Values from experiment

- Sb2S3 (at 589 nm, least principal value): refractive index (experimental) 3.194
- GaAs (at 1900 nm, 300 K): refractive index (experimental) 3.347
- Sr0.61Ba0.39Nb2O6 (in the basal plane): refractive index (experimental) 2.37
- MgSiO3 (at 589 nm, clinoenstatite, middle principal value): refractive index (experimental) 1.653
- Ca3Fe2(SiO4)3 (at 589 nm, demantoid garnet): refractive index (experimental) 1.89
- CsDy(SO4)2(H2O)4 (P21/c, at 665 nm, least principal value): refractive index (experimental) 1.532
- ZnTe (F-43m, at 299792 nm, zincblende, at 1 THz): refractive index (experimental) 3.17
- Al2O3 (R-3c, at 589.3 nm, corundum, birefringent): refractive index (experimental) 1.768